Values from experiment

formula	electron mobility (measured) [cm²/(V s)]
InAs (film, 3.4 um MOCVD film, surface electron accumulation, 300 K)	21000
GaP (film, 1e+16 carriers per cm³, n-type, LPE layer, no Ga2O3 added, Hall, 300 K)	124
Gd0.36Y0.64N (film, 8.3e+20 carriers per cm³, Hall, 298 K)	15.2
ZnSiP2 (1e+15 carriers per cm³, 298 K)	210
Si (maximum value, 300 K)	1500
InAs0.9P0.1 (film, n-type, 5e15 to 1e16 per cm3, single-crystal epitaxial film 50-150 um thick, 300 K)	13000
Cd2SnO4 (film, 2e+21 carriers per cm³, degenerate n-type)	30
Na (Hall)	58.5
Ga0.47In0.53As	8500
ZnSe (film, undoped MBE layer, highest reported value, 298 K)	490
AgCl (highest value found, low temperature, limited by crystal purity)	45000
GaN (film, MOCVD on low-temperature GaN buffer, Hall, 70 K)	3000
InSb (zero-field ohmic, impurity-limited, sample 1, drift, 77 K)	230000
SiC (6H)	450
InP (film, 2.3e+15 carriers per cm³, undoped, 3 um GSMBE layer, Hall, 300 K)	3870
Ge0.07GaN (P63mc, film, 5.5e+19 carriers per cm³, wurtzite, n-type, sputtered at 150 W, N-deficient, Hall)	4
FeB29.5 (R-3m, 7.6e+18 carriers per cm³, β-rhombohedral, n-type, formal value from Hall coefficient and conductivity, Hall, 300 K)	0.58
PbS (intrinsic, 298 K)	800
ZnGa2O4 (Fd-3m, 1.2e+19 carriers per cm³, spinel, highest measured value, n-type, 298 K)	107
GaAs0.73P0.27 (film, single-crystal epitaxial layer, 298 K)	4900
Ag2Te (β, undoped, below 149.5 °C, Hall)	5000
Mg2Ge (300 K)	530
VO2 (M1, donor-doped or V-excess, approximate value)	0.5
GaN (1.4e+18 carriers per cm³, hexagonal, n-type, Hall)	310
GaN (1.6e+18 carriers per cm³, n-type, Ge-doped, neutron-irradiated 75 h, Hall)	168
InN (P63mc, wurtzite)	3200
CoSb3 (3e+18 carriers per cm³, skutterudite, Ni-doped, n-type, Hall, 298 K)	610
Ga0.969In0.031Sb (2.4e+17 carriers per cm³, 300 K)	1000
Al0.21Ga0.79As (film, 1.4e+15 carriers per cm³, MBE, Si-doped, grown at 750 C, V/III 1.4, Hall, 298 K)	1820
ZnO (P63mc, film, wurtzite, Al-doped (AZO), n-type, magnetron sputtered at 0.6 Pa, Hall)	24.1
SnO2 (film, F-doped, on glass, annealed 300 C in H2/Ar, Hall)	51
Cd0.2Hg0.8Te (film, 1.5e+16 carriers per cm³, n-type, as-grown MBE at 100-120 C, limited by twin and low-angle grain boundaries, Hall, 77 K)	500